Laboratory data

- AgO (P21/c, 298 K): density (measured) 7.44 g/cm³
- AlO(OH) (Pnma, diaspore, 298 K): density (measured) 3.378 g/cm³
- Na3Ca3InP4 (hexagonal, 200 K): density (measured) 2.62 g/cm³
- Ti3S4: density (measured) 3.75 g/cm³
- Bi (R-3m, α, rhombohedral, 298 K): density (measured) 9.808 g/cm³
- Pr2(SeO4)3 (288 K): density (measured) 4.3 g/cm³
- Pu2Th (orthorhombic): density (measured) 14 g/cm³
- Na0.74Ag1.26BaSnS4 (tetragonal): density (measured) 4.446 g/cm³
- Ca0.09Na0.91Al1.09Si2.91O8 (plagioclase feldspar, natural mineral): density (measured) 2.61 g/cm³
- Kr (Fm-3m, fcc, 0 K): density (measured) 3.093 g/cm³
- NiTe (imgreite, calculated from X-ray cell): density (measured) 8.47 g/cm³
- CaCO3 (aragonite): density (measured) 3 g/cm³